## Na (enthalpy of atomization)
Lab-measured results
cohesive energy: 109 kJ/mol